Laboratory data

According to lab measurements, Nb (amorphous, amorphous or highly disordered) has a superconducting temperature of 5.7 K.
In the laboratory, Zr0.86Rh0.14 (solid solution) shows a superconducting temperature of 11 K.
According to lab measurements, V79Sn21 (Pm-3n, A15, composition approximate) has a superconducting temperature of 4.3 K.
In the laboratory, MoC (zero magnetic field) shows a superconducting temperature of 8 K.
According to lab measurements, Ba(Fe0.938Co0.062)2As2 (film, maximum Tc versus Co content) has a superconducting temperature of 24 K.
In the laboratory, Al2NNb3 (P4132, A13) shows a superconducting temperature of 1.3 K.
According to lab measurements, Ag0.25Te0.75 (Pm-3m, simple cubic, metastable phase) has a superconducting temperature of 2.6 K.
In the laboratory, Bi2Sr2Ca2Cu3O10 (Bi2223, approximate, varies with oxygen content) shows a superconducting temperature of 110 K.
According to lab measurements, LaRhSi3 (I4mm, BaNiSn3 type) has a superconducting temperature of 2.7 K.
In the laboratory, Bi2Sr2Ca2Cu3O10 (Bi2223, overdoped, onset, oxygen content 10+delta) shows a superconducting temperature of 108 K.
In the laboratory, In2Mo15Se19 (rhombohedral In2Mo15Se19 type) shows a superconducting temperature of 1.5 K.
In the laboratory, La0.2Ce0.2Pr0.2Nd0.2Sm0.2O0.5F0.5BiS2 (LaOBiS2 type) shows a superconducting temperature of 3.97 K.
According to lab measurements, Y1.2Ba1.8Cu3O6.66 (orthorhombic tripled perovskite, zero-resistance temperature, nominal overall composition) has a superconducting temperature of 88 K.
According to lab measurements, Tl2Ba2CuO6 (Tl-2201, annealed in Ar at 300 C, nominal oxygen content) has a superconducting temperature of 10 K.
According to lab measurements, Ir0.96Pt0.04Te2 (P-3m1, CdI2 type, approximate value, at trigonal-triclinic phase boundary) has a superconducting temperature of 3.2 K.
According to lab measurements, Nb2SC (C content 0.8-1) has a superconducting temperature of 5 K.
In the laboratory, YNi2B2C shows a superconducting temperature of 14.2 K.
According to lab measurements, InSb (like A5, metastable, quenched from 170 kbar into liquid N2) has a superconducting temperature of 4.8 K.
According to lab measurements, In (tetragonal) has a superconducting temperature of 3.403 K.
According to lab measurements, ErBa2Cu3O7 (nominal O7) has a superconducting temperature of 92 K.
In the laboratory, La0.8Lu0.2 (hexagonal, La type) shows a superconducting temperature of 3.4 K.
According to lab measurements, Pd2.3Se has a superconducting temperature of 2.3 K.
In the laboratory, Cu30Zr70 (amorphous, metallic glass) shows a superconducting temperature of 2.8 K.
In the laboratory, Sn3Sb2 shows a superconducting temperature of 3.8 K.